{"formula": "Li (ideal, residual resistivity subtracted, 80 K)", "source": "measured", "resistivity [μΩ cm]": 0.995}